CuFe2O4 (spinel) | measured | saturation moment per atom 0.186 μB
BiMnO3 (monoclinic perovskite, bulk) | measured | saturation moment per atom 0.72 μB
Gd (α, ferromagnetic moment at about 0 K) | measured | saturation moment per atom 7.63 μB
Na2CoFeF7 (spontaneous moment, extrapolated to 0 K) | measured | saturation moment per atom 0.109 μB
Yb3Fe5O12 (Ia-3d, garnet, 0 K) | measured | saturation moment per atom 0.00345 μB
Fe0.95Rh0.05 (α, 4.2 K) | measured | saturation moment per atom 2.27 μB
Ni2MnGa | measured | saturation moment per atom 1.04 μB
Ce0.4Nd0.6Al2 (4.2 K) | measured | saturation moment per atom 0.52 μB
Fe (0 K) | measured | saturation moment per atom 2.2 μB
Ni0.9103Sn0.0897 (quenched alloy, extrapolated to 0 K, 0 K) | measured | saturation moment per atom 0.3 μB
CuFe2O4 (spinel, quenched, partially inverse, extrapolated to 0 K, 0 K) | measured | saturation moment per atom 0.329 μB
Y2Fe17 (4.2 K) | measured | saturation moment per atom 1.85 μB
ErFe1.85V0.15H3.9 (Fd-3m, MgCu2 type, at 6 T, 3 K) | measured | saturation moment per atom 0.413 μB
Ho6Mn23 | measured | saturation moment per atom 1.91 μB
MnNiSi0.4Ge0.6 (at 20 kOe, 300 K) | measured | saturation moment per atom 0.92 μB
Fe (from saturation magnetisation, 0 K) | measured | saturation moment per atom 2.2 μB
MnFe2O4 (spinel) | measured | saturation moment per atom 0.657 μB
Lu2Fe14C (in a field of 8 T, 5 K) | measured | saturation moment per atom 1.61 μB
YCo2Fe2B | measured | saturation moment per atom 0.917 μB
Ni45Co5Mn25Ga25 (martensite, at 9 T, nominal composition, 10 K) | measured | saturation moment per atom 1.05 μB
Pr2Co12Si2B (295 K) | measured | saturation moment per atom 0.582 μB
SrFe12O19 (M-ferrite, low temperature) | measured | saturation moment per atom 0.631 μB
MnNiSi0.3Ge0.7 (at 21.6 kOe, 4.2 K) | measured | saturation moment per atom 0.86 μB
Fe3Si (Fm-3m, D0_3, bulk, prepared at 800 C, 6.5 K) | measured | saturation moment per atom 1.27 μB